When Ni65Pd16Fe19 (polycrystal, 290 K) is measured, the saturation magnetostriction is 0 10⁻⁶. Researchers measured Fe4N (Pm-3m, E2_1 cubic) and found that its saturation magnetostriction is -100 10⁻⁶. When Fe0.751Al0.249 (13.8 wt% Al) is measured, the saturation magnetostriction is 40 10⁻⁶. Researchers measured Fe (polycrystal, 298 K) and found that its saturation magnetostriction is -7 10⁻⁶.